Laboratory data

Experiments find that La0.60Ba0.40Fe0.04Mn0.96O3 (perovskite, at 0.05 T) has a Curie temperature of 289 K.

Experiment gives (Pd0.975Ag0.025)0.99Fe0.01 (polycrystal) a Curie temperature of 29.9 K.

Experiment gives Ni (cubic) a Curie temperature of 627 K.

Experiments find that La2CoMnO6 (double perovskite) has a Curie temperature of 226 K.